Experimental results

composition	refractive index (experimental)
Cd (at 633 nm, in the basal plane)	1.34
MgF2 (at 6000 nm, along c)	1.33
Ca(H2PO4)2 (at 589 nm, least principal value)	1.547
MgGa2O4 (at 633 nm, spinel, doped with 0.143 at.% Ni)	1.88
BaAl3(PO4)(PO3OH)(OH)6 (at 589 nm, gorceixite, natural mineral, optically uniaxial, along c)	1.625
Ag (at 632.8 nm, 298 K)	0.056235
CaS2O3(H2O)6 (P-1, at 589 nm, triclinic, greatest principal value)	1.605
TiO2 (Pbca, at 598 nm, brookite, middle principal value, 298 K)	2.584
Mg3Si2O5(OH)4 (at 589 nm, serpentine, greatest principal value)	1.56
AlN (P63mc, wurtzite, 300 K)	1.99
NaCl (at 488 nm, 298 K)	1.6
NH4B5O8(H2O)4 (at 589 nm, middle principal value)	1.431
SrAl2Si2O8 (at 589 nm, synthetic fibres, feldspar structure uncertain, middle principal value)	1.582
BeSeO4(H2O)4 (at 656 nm, orthorhombic, greatest principal value)	1.4992
SiO2 (at 656.3 nm, quartz, relative to air, in the basal plane, 291 K)	1.5419
Ni (at 633 nm)	1.75